| Material | Band gap (eV) |
|---|---|
| Li₃CuO₃ | 0.88 |
| Li₂Pd₃B | 0 |
| LiCdP | 1.3 |
| LiB₃O₅ | 7.78 |
| LiIO₃ | 4.37 |
| LiGaO₂ | 5.6 |
| Lu₂S₃ | 3.18 |
| LiLuF₄ | 11.0 |
| Al₂Lu | 0 |
| CoLu₃ | 0 |